Values from experiment

formula & method & core-level binding energy [eV] \\
\hline
Ni(OH)2 (2p3/2, C 1s reference 284.6 eV, for Ni) & experiment & 856.2 \\
Cr (3p, for Cr) & experiment & 42 \\
Ge (L1 (2s), for Ge) & experiment & 1414 \\
Bi2MoO6 (powder, orthorhombic, 3d5/2, Mo6+ component, oxygen-deficient sample, C 1s at 284.8 eV, for Mo) & experiment & 232.39 \\
Ag (Ag 3d line, elemental silver, for Ag) & experiment & 368 \\
Nb2AsC (1s, for C) & experiment & 281.5 \\
ZnS (2p, sulphide layer formed on smithsonite by Na2S treatment, for S) & experiment & 162.1 \\
Ba0.5Sr0.5TiO3 (film, perovskite, 3d5/2, perovskite-phase component, as-grown film, for Ba) & experiment & 779 \\